[experimental] Ba2NaNb5O15 (296 K): piezoelectric coefficient e31 = -0.4 C/m²
[experimental] ZnO: piezoelectric coefficient e31 = -0.57 C/m²
[experimental] ZnS (P63mc, wurtzite): piezoelectric coefficient e31 = -0.24 C/m²